Values from experiment

## In2O3
Measured results
formation enthalpy: -934 kJ/mol